{"formula": "Mg0.5Mn2.5O4", "source": "experimental", "Curie temperature [K]": 20}
{"formula": "Ni3B7O13I", "source": "experimental", "Curie temperature [K]": 60}